Measured properties

| compound | piezoelectric coefficient d14 [pC/N], measured |
|---|---|
| SiO2 (α-quartz, right-handed, IEEE 1978 convention) | -0.78 |
| La3Ga5SiO14 (Ca3Ga2Ge4O14 type) | -6 |
| KH2AsO4 (I-42d, tetragonal, 273 K) | 27 |
| InSb | 2.4 |
| SiO2 (quartz) | -0.7 |
| ZnTe | 0.9 |